{"formula": "Cu2O (for Cu-O)", "source": "experimental", "bond length [Å]": 1.849}
{"formula": "Li0.27Ni0.73O (mean for Ni(1) octahedron, for Ni-O)", "source": "experimental", "bond length [Å]": 2.14}
{"formula": "PbMo6S8 (mean distance within Mo6 cluster, for Mo-Mo)", "source": "experimental", "bond length [Å]": 2.7}
{"formula": "P6N6Cl12 (cyclic hexamer, triclinic, for P-N)", "source": "experimental", "bond length [Å]": 1.56}
{"formula": "LiNO3 (R-3c, calcite type, for Li-O)", "source": "experimental", "bond length [Å]": 2.19}
{"formula": "LiF (Fm-3m, NaCl structure, for Li-F, 298 K)", "source": "experimental", "bond length [Å]": 2.0131}
{"formula": "K2TcN(S2CO)2(H2O)2 (P21/c, for Tc-N)", "source": "experimental", "bond length [Å]": 1.621}
{"formula": "IRh4Sb12 (Im-3, filled skutterudite, shorter edge of Sb4 ring, for Sb-Sb)", "source": "experimental", "bond length [Å]": 2.88}
{"formula": "Pd5Sb2 (P63cm, Pd5Sb2 type, for Pd-Sb)", "source": "experimental", "bond length [Å]": 2.52}
{"formula": "HoFeO3 (Pnma, powder, orthorhombic perovskite, Pbnm setting, shortest Fe-O, to O(1) and O(2), for Fe-O)", "source": "experimental", "bond length [Å]": 2.003}
{"formula": "CaBe2P2O8 (P21/c, hurlbutite, Be1-O1, for Be-O)", "source": "experimental", "bond length [Å]": 1.57}
{"formula": "MnO (mean first-shell radius, corrected, for Mn-O)", "source": "experimental", "bond length [Å]": 2.22}
{"formula": "Ca1.83Si8.34Al3.66N16 (α'-sialon, average, mixed Si/Al site, for (Si,Al)-N)", "source": "experimental", "bond length [Å]": 1.79}
{"formula": "Ce4.8Ga3.2 (P4/ncc, Ba5Si3 type, for Ce-Ga)", "source": "experimental", "bond length [Å]": 3.18}
{"formula": "Li7Sn2 (Cmmm, Ge2Li7 type, shortest, for Li-Li)", "source": "experimental", "bond length [Å]": 2.61}
{"formula": "Au2S (cuprite, for Au-S)", "source": "experimental", "bond length [Å]": 2.17}